Measured properties

Experiment gives Ho2O3 (cubic) a melting point of 2415 °C. Experiment gives Fe0.947O (wustite, in equilibrium with iron) a melting point of 1377 °C. Experiments find that Rb2TiBr6 (in sealed capillary) has a melting point of 672 °C. Experiment gives UO2(NO3)2(H2O)6 (congruent, from solubility curve) a melting point of 59.5 °C. Experiment gives Mg2Al4Si5O18 (cordierite, incongruent, to mullite and melt) a melting point of 1465 °C. Experiment gives IrSi3 a melting point of 1260 °C. Experiment gives EuCl3 a melting point of 627 °C. Experiments find that Pt0.908Ru0.092 (liquidus temperature) has a melting point of 1795 °C. Experiments find that Gd3Ga5O12 (garnet) has a melting point of 1720 °C. Experiments find that Ta (approximate value) has a melting point of 3000 °C. Experiment gives MgCl2 a melting point of 711 °C. Experiments find that Na2CrO4(H2O)10 has a melting point of 19.92 °C. Experiment gives HIO3 (approximate; dehydration begins near 100 C) a melting point of 110 °C. Experiment gives Eu a melting point of 817 °C. Experiments find that PbSiO3 (monoclinic) has a melting point of 765 °C. Experiment gives AuSn2 (incongruent) a melting point of 309 °C. Experiment gives CaHCl (PbFCl type) a melting point of 700 °C. Experiment gives Yb a melting point of 820 °C. Experiment gives BaAl2Si2O8 (celsian) a melting point of 1710 °C. Experiments find that PbZr0.52Ti0.48O3 (incongruent) has a melting point of 1380 °C. Experiment gives LiGaO2 (orthorhombic) a melting point of 1600 °C. Experiments find that GeSb4Te7 has a melting point of 605 °C. Experiment gives B a melting point of 2080 °C. Experiments find that Rb (Im-3m, bcc) has a melting point of 38.5 °C.